Q: What linear thermal expansion coefficient has been measured for La2Se3 (300 to 800 K)?
A: 10.2 10⁻⁶/K.

Task: give the experimental result for Cu (conductor-grade copper).
Answer: linear thermal expansion coefficient 17 10⁻⁶/K

Q: What linear thermal expansion coefficient has been measured for La0.5Sr0.5FeO3 (oxygen content 3-delta, 973 to 1273 K)?
A: 18.4 10⁻⁶/K.

Task: give the experimental result for Zr2Be17 (polycrystal, 300 to 1755 K).
Answer: linear thermal expansion coefficient 15.1 10⁻⁶/K